Measured properties

compound, source, isomer shift [mm/s]
"Ba0.5Dy0.5CoO3 (orthorhombic, low-energy line, 57Co-doped sample as source, against 310 stainless steel, for Fe, 110 K)", measured, 0.12
"Si (vs alpha-Fe; dilute Fe impurity, substitutional, charge +1 (assigned), for Fe, 298 K)", measured, 0.04
"FeI2 (relative to iron metal, for Fe, 4.2 K)", measured, 1.04
"Fe2(SO4)3 (monoclinic, relative to α-iron foil, Fe(2) site, for Fe, 4.2 K)", measured, 0.61